Experimental results

## Ho (derived from other measured elastic data)
Experimental results
Young's modulus: 67 GPa

## Fe (Im-3m, polycrystal, bcc)
Experimental results
Young's modulus: 210 GPa

## Ni (298 K)
Experimental results
Young's modulus: 220 GPa

## Si3N4 (film, approximate, LPCVD film)
Experimental results
Young's modulus: 270 GPa

## Au (polycrystal, fcc)
Experimental results
Young's modulus: 79 GPa

## Ho (hexagonal close-packed)
Experimental results
Young's modulus: 67 GPa

## Pd (annealed)
Experimental results
Young's modulus: 124 GPa

## MgO (from single-crystal elastic compliances, along [100])
Experimental results
Young's modulus: 261 GPa